Experimental results

TiO2 (P42/mnm, rutile, K' fixed at 4) was studied experimentally, and its bulk modulus equals 222 GPa.
Rh (polycrystal, 298 K) was studied experimentally, and its bulk modulus equals 267 GPa.
As measured, MgF2 (P42/mnm, rutile, isothermal, converted from adiabatic) is found to have a bulk modulus of 101.6 GPa.
As measured, Al2O3 (polycrystal, Lucalox, adiabatic, 298 K) is found to have a bulk modulus of 256.8 GPa.
As measured, NaF (villiaumite, isothermal) is found to have a bulk modulus of 45.6 GPa.
Ti (polycrystal, 293 K) was studied experimentally, and its bulk modulus equals 108.3 GPa.
As measured, Na2Al2Si3O10(H2O)2 (natrolite, adiabatic, 298 K) is found to have a bulk modulus of 48.9 GPa.
As measured, BaO (Fm-3m, NaCl type, mean cation polyhedral modulus, equals crystal's by symmetry) is found to have a bulk modulus of 69 GPa.
As measured, Al2SiO5 (Pnma, sillimanite, with K' = 4) is found to have a bulk modulus of 171 GPa.
As measured, XeF2 (solid, 298 K) is found to have a bulk modulus of 9.8 GPa.
As measured, Al2O3 (crystalline, 298 K) is found to have a bulk modulus of 254.4 GPa.
As measured, Co2SiO4 is found to have a bulk modulus of 148 GPa.
As measured, Mg2SiO4 (α (olivine), isothermal, 300 K) is found to have a bulk modulus of 127.8 GPa.
As measured, CaF2 (Fm-3m, fluorite, adiabatic, from single-crystal elastic constants, 295.5 K) is found to have a bulk modulus of 84.7 GPa.
Gd (adiabatic, 298 K) was studied experimentally, and its bulk modulus equals 37.8 GPa.
As measured, Dy (α, 298 K) is found to have a bulk modulus of 40.5 GPa.
LaCl3 was studied experimentally, and its bulk modulus equals 30.1 GPa.
As measured, BaSO4 (barite) is found to have a bulk modulus of 53 GPa.
As measured, Al (adiabatic) is found to have a bulk modulus of 75 GPa.
As measured, KMgF3 (Pm-3m, cubic perovskite) is found to have a bulk modulus of 70.4 GPa.
LiF was studied experimentally, and its bulk modulus equals 65 GPa.
NaF (Fm-3m, NaCl structure, adiabatic, 298 K) was studied experimentally, and its bulk modulus equals 46.5 GPa.
Mg1.84Fe0.16SiO4 (Fd-3m, ringwoodite, adiabatic) was studied experimentally, and its bulk modulus equals 188 GPa.
InSb (F-43m, zincblende) was studied experimentally, and its bulk modulus equals 45.6 GPa.
As measured, FeS (troilite) is found to have a bulk modulus of 82 GPa.
Ag (500 K) was studied experimentally, and its bulk modulus equals 93.1 GPa.
ZnO (P63mc, wurtzite, low-temperature limit) was studied experimentally, and its bulk modulus equals 139 GPa.
As measured, Ho (hcp) is found to have a bulk modulus of 42 GPa.
As measured, Zn (hcp) is found to have a bulk modulus of 72 GPa.
As measured, Fe3O4 (Fd-3m, powder, magnetite, isothermal, third-order Birch-Murnaghan, K' = 4.5) is found to have a bulk modulus of 184 GPa.
CaSe (Fm-3m, NaCl type, mean cation polyhedral modulus, equals crystal's by symmetry) was studied experimentally, and its bulk modulus equals 49 GPa.
As measured, TiB2 (ceramic) is found to have a bulk modulus of 215 GPa.